## (NH4)HCO3 (teschemacherite)
Experimental results
density: 1.5 g/cm³